Measurements on GdBa2Cu3O7 (Pmmm, ceramic, orthorhombic YBa2Cu3O7 type, zero resistance) yield a superconducting temperature of 91 K.
Measurements on Ni0.297Zr0.603Ti0.10 (amorphous) yield a superconducting temperature of 2.7 K.
By experiment, one obtains for Nb3Be2 a superconducting temperature of 2.3 K.
Measurements on CeCu2Si2 (approximate value, superconducting specimens) yield a superconducting temperature of 0.6 K.
By experiment, one obtains for IrMo3 (Pm-3n, A15) a superconducting temperature of 8.8 K.
By experiment, one obtains for HgBa2CuO4 (highest reported, optimised composition and doping, nominal formula) a superconducting temperature of 95 K.
By experiment, one obtains for Y0.9Er0.1Rh4B4 a superconducting temperature of 10 K.
Measurements on YBa2Cu3O7 (optimally doped) yield a superconducting temperature of 93 K.
Measurements on Y0.9Mo0.1C1.45 (I-43d, D5_c) yield a superconducting temperature of 14 K.
By experiment, one obtains for UBe13 a superconducting temperature of 0.87 K.
By experiment, one obtains for Bi1.8Pb0.35Sr1.87Ca2Cu3O10 (fibers) a superconducting temperature of 111 K.
By experiment, one obtains for Sm1.85Ce0.15CuO4 (onset of resistive transition) a superconducting temperature of 20 K.